compound & method & diffusion prefactor D0 [cm²/s] \\
\hline
Ge (for He, 900 to 1200 K) & experiment & 0.0061 \\
Th (Fm-3m, polycrystal, α, for U, 973 to 1153 K) & experiment & 2210 \\
Sn (for Cu, in the basal plane, 413 to 493 K) & experiment & 0.0024 \\
ZnCr2O4 (for Cr) & experiment & 8.5 \\